Reported measurements

| composition | elastic constant C33 [GPa], experimental |
|---|---|
| ZnS (hexagonal, 293 K) | 140.8 |